Measured properties

Experiment gives C3N4 (powder, graphitic, N 1s, C=N-C nitrogen, contamination C 1s at 284.6 eV, for N) a core-level binding energy of 398 eV. Experiments find that Er (3s, for Er) has a core-level binding energy of 2206 eV. Experiments find that Ni (2p3/2, referenced to C1s = 284.6 eV, under thin surface oxide film, for Ni, 298 K) has a core-level binding energy of 852.1 eV. Experiments find that Fe (2p3/2, metallic component in partly reduced iron oxide catalyst, for Fe) has a core-level binding energy of 706.7 eV. Experiments find that Sb2O3 (3d5/2, for Sb) has a core-level binding energy of 529.6 eV. Experiment gives Au (4f line, used as energy-scale calibration reference, for Au) a core-level binding energy of 84 eV. Experiment gives CsI (4s1/2, for I) a core-level binding energy of 185 eV. Experiment gives Li2GeS3 (powder, S 2p1/2, bridging sulfur, for S) a core-level binding energy of 162.9 eV. Experiment gives Ru (4s1/2, for Ru) a core-level binding energy of 75 eV. Experiments find that Sb (4d, for Sb) has a core-level binding energy of 32.1 eV. Experiments find that As2O3 (O 1s, average of database entries, for O) has a core-level binding energy of 531.9 eV. Experiment gives Al (1s, relative to Fermi level, for Al) a core-level binding energy of 1559.5 eV. Experiment gives S (2p, for S) a core-level binding energy of 164.25 eV. Experiments find that CaSiO3 (wollastonite, 2p3/2, for Ca) has a core-level binding energy of 347 eV. Experiment gives Ru (M3, for Ru) a core-level binding energy of 461 eV. Experiments find that Ir (4s, for Ir) has a core-level binding energy of 690.6 eV. Experiments find that As (3d5/2, for As) has a core-level binding energy of 41.7 eV. Experiment gives MoS2 (powder, 2p3/2, poorly crystalline powder, for S) a core-level binding energy of 161.9 eV. Experiments find that Ce (4d, unsplit, for Ce) has a core-level binding energy of 111 eV. Experiment gives Sc (2p3/2, relative to vacuum level (work function added), for Sc) a core-level binding energy of 402.15 eV. Experiments find that EuO (4d, relative to vacuum level, for Eu) has a core-level binding energy of 130.8 eV. Experiments find that LaFe0.65Co0.35O3 (perovskite, 1s, lower-energy component, for O, 298 K) has a core-level binding energy of 528.9 eV. Experiment gives LiNi0.77Co0.1Mn0.1Cr0.03O2 (2p3/2, fitted Ni2+ component, C 1s = 284.6 eV, for Ni) a core-level binding energy of 853.6 eV. Experiment gives MoO3 (Mo 3d5/2, for Mo) a core-level binding energy of 232.8 eV.